## CdTe (F-43m, zincblende)
Measured results
hardness: 60 kgf/mm²

## SiC
Measured results
hardness: 2500 kgf/mm²